{"formula": "CdSe (298 K)", "source": "experimental", "elastic constant C13 [GPa]": 39}
{"formula": "U (α-U)", "source": "experimental", "elastic constant C13 [GPa]": 22}
{"formula": "HgS (α (cinnabar), constant electric field)", "source": "experimental", "elastic constant C13 [GPa]": 8.7}
{"formula": "Sn (I41/amd, white, 288 K)", "source": "experimental", "elastic constant C13 [GPa]": 44}
{"formula": "Zn (adiabatic, 298 K)", "source": "experimental", "elastic constant C13 [GPa]": 50}
{"formula": "Te (trigonal, 298 K)", "source": "experimental", "elastic constant C13 [GPa]": 26}
{"formula": "Mg (P63/mmc, hcp, 298 K)", "source": "experimental", "elastic constant C13 [GPa]": 21}
{"formula": "SiO2 (β, 873 K)", "source": "experimental", "elastic constant C13 [GPa]": 33}
{"formula": "Nd (dhcp)", "source": "experimental", "elastic constant C13 [GPa]": 17}
{"formula": "CdSe (298 K)", "source": "experimental", "elastic constant C13 [GPa]": 39}
{"formula": "LiTaO3", "source": "experimental", "elastic constant C13 [GPa]": 79}
{"formula": "Dy (P63/mmc, hcp)", "source": "experimental", "elastic constant C13 [GPa]": 22}